composition, source, optical gap [eV]
"B (amorphous, film, indirect, from spectral dependence of imaginary permittivity, optical constants)", experimental, 0.74
"As34.25Se65.75Ag1 (amorphous, photon energy where absorption coefficient is about 8 cm-1, optical transmission, 298 K)", experimental, 1.45
"Ag2Ga2SiS6 (at fixed absorption level 300 cm-1, optical transmission, 300 K)", experimental, 2.35
ZnO, experimental, 3.34